## Te (at 10600 nm, light polarisation listed as parallel, [100] acoustic wave)
Experimental results
refractive index: 4.8

## CaH2P2O7 (at 589 nm, in the basal plane)
Experimental results
refractive index: 1.578

## SiO2 (amorphous, quartz glass, average for white light, 273 K)
Experimental results
refractive index: 1.46

## ZnTe (at 633 nm)
Experimental results
refractive index: 2.983

## YVO4 (at 1550 nm, along c)
Experimental results
refractive index: 2.1486

## KAlSi2O6 (leucite, mean of principal indices)
Experimental results
refractive index: 1.51

## RbGa(SO4)2(H2O)12 (at 656 nm, alum, relative to air, 286 to 288 K)
Experimental results
refractive index: 1.4633

## ZnS (long-wavelength limit, n infinity)
Experimental results
refractive index: 2.267